Measured properties

- SiO2 (quartz, natural): density (lab-measured) 2.65 g/cm³
- Ti5Si3 (hexagonal): density (lab-measured) 4.26 g/cm³
- CaSi2B2O8 (danburite, 298 K): density (lab-measured) 3 g/cm³
- Sm (given as specific gravity): density (lab-measured) 7.536 g/cm³